Researchers measured Nb (Snoek relaxation activation energy, 0.026% O, for O) and found that its interstitial migration energy is 114.2 kJ/mol.